- La0.948Sr0.052F2.948 (film, DC conductivity, from ln(sigma T) vs 1/T, for F, 300 to 570 K): activation energy of ionic conduction (experimental) 496 meV
- La0.766Sr0.234F2.766 (film, DC conductivity, from ln(sigma T) vs 1/T, for F, 300 to 570 K): activation energy of ionic conduction (experimental) 698 meV